Measured properties

| formula | bond length [Å], lab-measured |
|---|---|
| Rb2TeCl6 (for Te-Cl) | 2.538 |
| Rb0.61Mn(Fe(CN)6)0.87(H2O)1.7 (Fm-3m, cubic, average site, 13% of N replaced by water O, for Mn-N, 93.1 K) | 2.1786 |
| NH4Cl (CsCl type, distance between ammonium and halide ion centres, for NH4-Cl) | 3.34 |
| CsCoCl3(H2O)2 (Pcca, orthorhombic, for Co-Cl) | 2.444 |